BaFe12O19 (powder, hexaferrite, 12k site, magnetic sextet, for Fe, 300 K) by measurement -> quadrupole splitting 0.4 mm/s
LiFeSnO4 (Pnma, powder, high-temperature ramsdellite form, for Sn, 295 K) by measurement -> quadrupole splitting 0.446 mm/s
Al65Cu20Fe15 (amorphous, film, effective value, as-sputtered, for Fe, 298 K) by measurement -> quadrupole splitting 0.5 mm/s
Gd(Fe0.83Al0.17)12 (I4/mmm, ThMn12 type, subspectrum I, assigned to 8i site, annealed, error 0.04, for Fe, 298 K) by measurement -> quadrupole splitting 0.03 mm/s
Fe2O3 (for Fe, 298 K) by measurement -> quadrupole splitting 0.24 mm/s
Bi1.6Fe0.4Ti2O7 (Fd-3m, pyrochlore, Fe3+ doublet 1, A site, 51% fraction, for Fe, 298 K) by measurement -> quadrupole splitting 1.14 mm/s
YBa2Cu2.955Fe0.045O7 (orthorhombic, site D, oxygen content nominally 7, for Fe) by measurement -> quadrupole splitting 1.6 mm/s
Na5Fe(CN)5SO3(H2O)9 (for Fe, 298 K) by measurement -> quadrupole splitting 0.8 mm/s
FeSi2 (β, second of two inequivalent Fe sites, for Fe, 298 K) by measurement -> quadrupole splitting 0.4 mm/s
FeC0.052 (Fm-3m, austenite, Fe with one nearest C (ordered-model fit), for Fe) by measurement -> quadrupole splitting 0.66 mm/s
Li0.5Cr1.25Fe1.25O4 (ceramic, spinel, tetrahedral A site, magnetic sextet, for Fe, 77 K) by measurement -> quadrupole splitting 0.02 mm/s
FeOOH (akaganéite (β), outer of two doublets, synthetic, halide-containing, for Fe, 298 K) by measurement -> quadrupole splitting 0.95 mm/s